Reported measurements

[experimental] Cu2EuGeSe4 (orthorhombic): band gap = 1.74 eV
[experimental] Se (trigonal): band gap = 1.7 eV
[experimental] TiO2 (above 800 K): band gap = 3.05 eV
[experimental] InAs (direct, 80 K): band gap = 0.4 eV